formula & method & superconducting temperature [K] \\
\hline
UNi2Al3 & experiment & 1.2 \\
HfV2 (Fd-3m, C-15) & experiment & 8.7 \\